compound, source, superconducting temperature [K]
"La1.85Sr0.15CuO4 (T phase, diamagnetic onset)", measured, 38